Au5Sn is a metal, with no band gap. Pd2Sn has no band gap: it is a metal.